Table 4. Energy gap of some solids
Material	Eg (eV)
Hg₃Zr	0
Hg₃Se₂Br₂	2.22